Reported measurements

## CuCr2O4 (measured at 10 kOe, 4.2 K)
Measured results
saturation moment per atom: 0.103 μB